{"formula": "Sn (β (white tin, tetragonal), 273 K)", "source": "measured", "thermal conductivity [W/(cm K)]": 0.63}
{"formula": "WC (specimen found cracked after test, 1102.6 K)", "source": "measured", "thermal conductivity [W/(cm K)]": 0.423}
{"formula": "Mg (700 K)", "source": "measured", "thermal conductivity [W/(cm K)]": 1.47}
{"formula": "C (graphite, pyrolytic, recommended value, in the basal plane, 1000 K)", "source": "measured", "thermal conductivity [W/(cm K)]": 5.3}